formula, source, bulk plasmon energy [eV]
"SN (approximate, polymeric (SN)x, along perpendicular to polymer axis)", experimental, 1.5
C (amorphous), experimental, 24
"Ge (amorphous, film, evaporated at room temperature)", experimental, 16
In2O3, experimental, 18
InN (loss from In 3d3/2 line), experimental, 16
Ge, experimental, 16
"Si (Fd-3m, diamond, maximum of -Im(1/eps) from optical data)", experimental, 16
In (loss from In 3d3/2 line), experimental, 12